Values from experiment

- MgAl2O4 (ceramic): Vickers hardness (measured) 16 GPa
- SiC (ceramic, 6H with 29% 4H, hot pressed at 2200 C with 0.5 wt% B4C and 2 wt% C, density 3.20 g/cm3, 298 K): Vickers hardness (measured) 25.6 GPa
- VC0.84 (fully ordered, grains about 17 um): Vickers hardness (measured) 23.6 GPa
- SiC (ceramic, commercial armour ceramic, density 3.15 g/cm3): Vickers hardness (measured) 26 GPa
- HfN: Vickers hardness (measured) 15 GPa
- Al2O3 (ceramic, grain size 20 um, 99.9% dense): Vickers hardness (measured) 19.1 GPa
- Ti2SnC (polycrystal): Vickers hardness (measured) 3.5 GPa
- Si3N4 (ceramic, α and β mixture, HIP with sintering aids, 1 kg load, 15 s, 773 K): Vickers hardness (measured) 17 GPa
- Si3N4 (ceramic, 1 kg load, sintered with alumina and yttria, high glass-phase content, 298 K): Vickers hardness (measured) 14.7 GPa
- Al2O3 (polycrystal, minimum versus grain size, 100 um grains, 0.5 kg load, 298 K): Vickers hardness (measured) 17 GPa
- TiN (ceramic, nanocrystalline, grain size 30-60 nm, ~100% dense, load 0.5 N, highest value obtained): Vickers hardness (measured) 31.5 GPa
- Fe: Vickers hardness (measured) 0.608 GPa
- AlN (ceramic): Vickers hardness (measured) 10.8 GPa
- Dy0.66Si9Al3O1N15 (ceramic, α-SiAlON, nominal composition, some AlN' grains, hot pressed 1620 C 90 min, 298 K): Vickers hardness (measured) 19.8 GPa
- Al2SiO4F2 (topaz): Vickers hardness (measured) 12.5 GPa
- Cr3C2 (film): Vickers hardness (measured) 19 GPa
- Al2O3 (R-3c, corundum, microhardness): Vickers hardness (measured) 20 GPa
- Cu4Al3 (ζ, load-independent hardness, corrected for indentation size effect): Vickers hardness (measured) 5.93 GPa
- VC (Fm-3m, B1 (NaCl), MC_x): Vickers hardness (measured) 27.2 GPa
- MgO (polycrystal): Vickers hardness (measured) 5.7 GPa
- Si3N4 (ceramic, commercial bearing grade, 50 N load): Vickers hardness (measured) 15.7 GPa
- Y3Al5O12 (Ia-3d, garnet): Vickers hardness (measured) 12.6 GPa
- Zr2SnC (polycrystal): Vickers hardness (measured) 3.9 GPa
- TiN (film, 5.0 um ion-beam-assisted film on high-speed steel, 20 g load): Vickers hardness (measured) 34.3 GPa